Ce2S3 (I-43d, γ, Th3P4-defect structure) | measured | melting point 1870 °C
Cu2CdGeTe4 (incongruent) | measured | melting point 532 °C